formula, source, linear thermal expansion coefficient [10⁻⁶/K]
"CuCl (negative minimum of expansion, 32 K)", measured, -0.33